Values from experiment

Measurements on Pr2O3 (hexagonal) yield a melting point of 2200 °C.